Task: give the experimental result for Ga2S3 (F-43m, α, zincblende type).
Answer: unit cell a = 5.153 Å

Q: What unit cell has been measured for SnTe (Fm-3m, NaCl type, 300 K)?
A: a = 6.319 Å.

Task: give the experimental result for ScGe (CrB type).
Answer: unit cell a = 4.007 Å, b = 10.06 Å, c = 3.762 Å

Q: What unit cell has been measured for CaZrO3 (perovskite, distorted perovskite, multiple cell)?
A: a = 8.02 Å, b = 8.01 Å, c = 8.02 Å.